Measured properties

- Al (polycrystal, 300 K): bulk modulus (measured) 77.5 GPa
- GdBa2Cu3O7 (powder, oxygen content 7-δ, 150 K): bulk modulus (measured) 160 GPa
- Mo (298 K): bulk modulus (measured) 282.43 GPa
- K (isothermal): bulk modulus (measured) 2.963 GPa